Reported measurements

composition	magnetic order (measured)
Cd0.3Mn0.7Se (F-43m, film, zinc-blende, type-III long-range order, epitaxial layer)	antiferromagnetic
MnF2 (4.2 K)	antiferromagnetic
Ni76.41Al23.59 (Pm-3m, Cu3Au type)	ferromagnetic
LaMnOAs	antiferromagnetic
La2CuO4 (distorted K2NiF4 type)	antiferromagnetic
Mn2O3 (α, cubic)	antiferromagnetic
YbPtBi	antiferromagnetic
Eu3Ga8 (metamagnetic in applied field)	antiferromagnetic
Mn4N (ε, non-collinear spin structure)	ferrimagnetic
Fe2O3 (powder, hematite, below the spin reorientation transition, 80 K)	antiferromagnetic
Lu2CoMnO6 (polycrystal, E*-type up-up-down-down order)	antiferromagnetic
TbCo2Fe2B (2 K)	ferrimagnetic
PrOs4As12 (Im-3, filled skutterudite)	antiferromagnetic
NpNi2Ge2 (I4/mmm, ThCr2Si2 type)	antiferromagnetic
KMnF3 (canted, weak ferromagnetic component at low temperature)	antiferromagnetic
Fe2O3 (α, rhombohedral, corundum-related)	antiferromagnetic
LaVO3 (perovskite, C-type)	antiferromagnetic
NaFe3(HPO3)2(H2PO3)6	ferrimagnetic
YBa2Cu3O6.4 (P4/mmm, tetragonal)	antiferromagnetic
Y2Ru2O7 (Fd-3m, pyrochlore, Ru sublattice ordering)	antiferromagnetic
GdN (film)	ferromagnetic
CaMnO3 (G-type ordering, insulator)	antiferromagnetic
Nd0.25La0.25Ca0.5MnO3 (reentrant ferromagnetic metallic state on cooling)	ferromagnetic
FeCl3 (R-3, helical)	antiferromagnetic
TbCo12B6	ferrimagnetic
Sr14MnSb11 (Ca14AlSb11 type)	ferromagnetic
NiCo2O4 (spinel)	ferrimagnetic
SmBa2Cu3O7 (polycrystal, Sm sublattice)	antiferromagnetic
SmNiSn (Pnma, TiNiSi type)	antiferromagnetic
Fe11S12 (hexagonal pyrrhotite, 300 K)	antiferromagnetic
Fe2O3 (R-3c, α, hematite, corundum type, below -23 C; weakly ferromagnetic by canting above)	antiferromagnetic
CrTe (Fm-3m, film, rock salt, from remanence and hysteresis loop)	ferromagnetic